The bandgap of Zn₃In₂S₆ is about 2.81 eV. The accepted value for the bandgap of Tl₄GeS₄ is around 2.1 eV.